Laboratory data

- Si3N4 (ceramic, β, perpendicular to hot-pressing direction, HIPed 2400 °C, 3.5 wt% Y2O3 additive, 298 K): thermal conductivity (experimental) 102 W/(m K)
- SiO2 (quartz, in the basal plane, 800 K): thermal conductivity (experimental) 3.1 W/(m K)
- SnSe (hole-doped with Na, total, approximate, along b, 300 K): thermal conductivity (experimental) 1.6 W/(m K)
- Ti3AlC2 (lattice part, 298 K): thermal conductivity (experimental) 19 W/(m K)
- Al2O3 (ceramic, packaging ceramic, density 3.61 g/cm3): thermal conductivity (experimental) 25 W/(m K)
- Cr (solid at melting point, 2180 K): thermal conductivity (experimental) 45 W/(m K)
- SiO2 (quartz, in the basal plane, 300 K): thermal conductivity (experimental) 6.2 W/(m K)
- KMg3(AlSi3O10)(OH)2 (phlogopite, natural mineral, parallel to cleavage plane, in the basal plane): thermal conductivity (experimental) 3.4 W/(m K)
- Nb2AlC (1300 K): thermal conductivity (experimental) 27 W/(m K)
- BeO (ceramic): thermal conductivity (experimental) 256 W/(m K)
- S (plastic, 195 K): thermal conductivity (experimental) 0.18 W/(m K)
- Al2SiO5 (kyanite, along b, 366 K): thermal conductivity (experimental) 14 W/(m K)
- Mg3Si4O10(OH)2 (polycrystal, talc, natural aggregate, density 2.79 g/cm3, 293 K): thermal conductivity (experimental) 3 W/(m K)
- Re (273 to 373 K): thermal conductivity (experimental) 46 W/(m K)
- SiC (ceramic, α, dense sintered with small B/C additions, approximate, 673 K): thermal conductivity (experimental) 77 W/(m K)
- C (monolayer, graphene, single layer supported on PMMA, in the basal plane, 298 K): thermal conductivity (experimental) 743 W/(m K)
- B4C: thermal conductivity (experimental) 28 W/(m K)
- Ag: thermal conductivity (experimental) 460 W/(m K)
- Al (373 K): thermal conductivity (experimental) 229 W/(m K)
- Na (solid at the melting point): thermal conductivity (experimental) 120 W/(m K)
- Fe (1100 K): thermal conductivity (experimental) 30 W/(m K)
- SiO2 (quartz, in the basal plane, 88.7 K): thermal conductivity (experimental) 22 W/(m K)
- CaYAlO4 (Yb-doped, along a): thermal conductivity (experimental) 3.6 W/(m K)